Measured properties

## ZnSO4(H2O)7 (doped with 1.0 wt% FeSO4.7H2O, first cooling run, 2.82 K)
Measured results
thermal conductivity: 0.0728 W/(cm K)

## C (Fd-3m, film, diamond, CVD polycrystalline film 0.40 mm thick, in-plane, sample SQ-T)
Measured results
thermal conductivity: 5.2 W/(cm K)

## ZnSe (n-type, approximate, 300 K)
Measured results
thermal conductivity: 0.2 W/(cm K)

## Si3N4 (ceramic, 573 K)
Measured results
thermal conductivity: 0.12 W/(cm K)

## SiC (β (cubic, 3C))
Measured results
thermal conductivity: 5 W/(cm K)

## AlP (near-intrinsic, 300 K)
Measured results
thermal conductivity: 0.9 W/(cm K)

## AlN (hexagonal, 1800 K)
Measured results
thermal conductivity: 0.24 W/(cm K)